Measurements on P (P4 (white)) yield a melting point of 44.25 °C.

By experiment, one obtains for CaAl12O19 (hexagonal, incongruent, approximate) a melting point of 1848 °C.

Measurements on Ba2NaNb5O15 yield a melting point of 1450 °C.

By experiment, one obtains for CdSiO3 (monoclinic) a melting point of 1242 °C.

Measurements on NiSe1.05 yield a melting point of 980 °C.

Measurements on K2Pb2Si2O7 (hexagonal) yield a melting point of 918 °C.

Measurements on KMg3(AlSi3O10)F2 (fluorphlogopite) yield a melting point of 1375 °C.

Measurements on YbSn3 (Pm-3m, AuCu3 type) yield a melting point of 805 °C.

By experiment, one obtains for OsF6 a melting point of 34.5 °C.

By experiment, one obtains for Co5As2 a melting point of 926 °C.

Measurements on PbO (begins to sublime before melting) yield a melting point of 897 °C.

Measurements on VN (decomposes markedly at this temperature) yield a melting point of 2050 °C.

By experiment, one obtains for Br2O (solid, decomposition listed from -40 C) a melting point of -17.5 °C.

By experiment, one obtains for CaAl4O7 (monoclinic, incongruent) a melting point of 1765 °C.

By experiment, one obtains for Se (grey hexagonal) a melting point of 220.8 °C.

By experiment, one obtains for P (white (yellow), cubic) a melting point of 44.1 °C.

Measurements on ZrC (approximate) yield a melting point of 3440 °C.

By experiment, one obtains for GaBr3 a melting point of 124 °C.

Measurements on NiS yield a melting point of 996 °C.

By experiment, one obtains for Mg2Ni (incongruent (peritectic temperature)) a melting point of 760 °C.

By experiment, one obtains for Y2S3 a melting point of 1925 °C.

Measurements on MnSO4(H2O)7 (incongruent, dihydrate separates, approximate) yield a melting point of 19 °C.

By experiment, one obtains for KAlBr4 a melting point of 191 °C.

Measurements on Mg2Pb yield a melting point of 551 °C.